Values from experiment

formula & method & static permittivity \\
\hline
MgO (Fm-3m, NaCl type) & experiment & 9.8 \\
SiO2 (quartz, along a) & experiment & 4.5 \\
Sm2CoTiO6 (complex perovskite, at microwave frequency) & experiment & 26 \\
Si3N4 (amorphous, film, LPCVD at 820 C, 34 nm thick) & experiment & 7 \\
Ca(Zr0.8Ti0.2)O3 (ceramic, microwave frequency) & experiment & 49 \\
ErAlO3 (at 10 GHz) & experiment & 17 \\
PrAlO3 (at microwave frequency) & experiment & 23 \\
CdS & experiment & 9.1 \\
BaSO4 (principal axis III) & experiment & 7.6 \\
LiF (Fm-3m, NaCl structure, 300 K) & experiment & 9 \\
Ca(Al0.5Ta0.5)O3 (ceramic, perovskite, microwave frequency) & experiment & 20 \\
Sm(Co0.5Ti0.5)O3 (ceramic, orthorhombic, microwave frequency, sintered at 1360 C) & experiment & 26 \\